Laboratory data

Experiments find that Pt (293 K) has a Vickers hardness of 38 kgf/mm².
Experiments find that MoSi2 (polycrystal, tetragonal) has a Vickers hardness of 1340 kgf/mm².